Experiments find that ThO2 (thorianite, 298 K) has a thermal conductivity of 10.9 W/(m K).
Experiments find that Si3N4 (ceramic, hot-pressed, typical grade, 873 K) has a thermal conductivity of 22 W/(m K).
Experiment gives BiCuSeO (lattice part, undoped, electronic part subtracted via Wiedemann-Franz, 298 K) a thermal conductivity of 0.52 W/(m K).
Experiment gives Si3N4 (ceramic, hot-pressed sintered body) a thermal conductivity of 29 W/(m K).